Laboratory data

When Ag ((111) face, fcc) is measured, the work function is 4.74 eV.
When CrSi (1400 K) is measured, the work function is 3.4 eV.
When Tb2O3 (apparent (Richardson) work function) is measured, the work function is 2.1 eV.
Researchers measured Mg (value at 0 K) and found that its work function is 3.6 eV.
When Cr is measured, the work function is 4.579 eV.
When Ru (approximate) is measured, the work function is 4.8 eV.
Researchers measured Pt and found that its work function is 5.2 eV.
When ScB2 (Richardson constant 4.6 A/cm2K2) is measured, the work function is 2.9 eV.
Researchers measured Ag ((111) face) and found that its work function is 4.76 eV.
When Be (film, polycrystalline, UHV-deposited, contact potential against Au) is measured, the work function is 5.08 eV.
Researchers measured NbN (film, MOCVD film, 20-50 nm, C and O below 3-5 at.%) and found that its work function is 4.72 eV.
When Pd (polycrystal, average over exposed faces, mean of several experiments) is measured, the work function is 5 eV.
When V1.97Cr0.03O3 ((10-12) face, UHV cleaved) is measured, the work function is 4.2 eV.
Researchers measured In5ZnO8.5 (amorphous, film, sputtered, In:Zn 5:1, nominal oxygen content) and found that its work function is 4.4 eV.
Researchers measured LaB6 ((100) face) and found that its work function is 2.77 eV.
When Ba is measured, the work function is 2.61 eV.
Researchers measured Ta (Richardson plot value) and found that its work function is 4.2 eV.
When ThO2 (apparent, from Richardson plot) is measured, the work function is 2.57 eV.
When Ta (Im-3m, A2) is measured, the work function is 4.1 eV.
When Sc (P63/mmc, hcp) is measured, the work function is 3.23 eV.
Researchers measured Zr (polycrystal, Richardson value with fitted prefactor) and found that its work function is 4.1 eV.
Researchers measured Rh ((111) face) and found that its work function is 5.5 eV.
Researchers measured W (thermionic cathode) and found that its work function is 4.54 eV.
When Si ((100) face, p-type, less well substantiated) is measured, the work function is 4.91 eV.